composition, source, elastic constant C11 [GPa]
"Ni2SiO4 (Fd-3m, spinel, 298 K)", lab-measured, 366
KBr (773 K), lab-measured, 22.8
Zn (77 K), lab-measured, 176.77
"Th (adiabatic, 298 K)", lab-measured, 75.3
"W (Im-3m, bcc, adiabatic, 300 K)", lab-measured, 523
"KF (Fm-3m, NaCl structure, adiabatic, 4.2 K)", lab-measured, 75.7
Pb (293 K), lab-measured, 48.3
GaAs (cubic), lab-measured, 122
"Pb(Mg0.3333Nb0.6667)0.67Ti0.33O3 (constant electric field, poled)", lab-measured, 115
"Zr0.85Y0.15O1.925 (cubic fluorite, 298 K)", lab-measured, 402
"Gd3Ga5O12 (Ia-3d, garnet, sample labelled [110], 293 K)", lab-measured, 285.9
"Mg3Al2Si3O12 (pyrope, garnet, 298 K)", lab-measured, 295
CaF2 (77.4 K), lab-measured, 173.75
"Pb (isothermal, 293 K)", lab-measured, 48.8
"Cu0.81Zn0.19 (Fm-3m, A1, adiabatic, 298 K)", lab-measured, 159.1
LiF (298 K), lab-measured, 117.7